composition, source, optical gap [eV]
"CdTe (film, CdCl2-treated solar cell absorber, spectral response edge)", measured, 1.4
"ZnO (film, hexagonal, undoped, microrod film by spray pyrolysis, optical transmittance)", measured, 3.2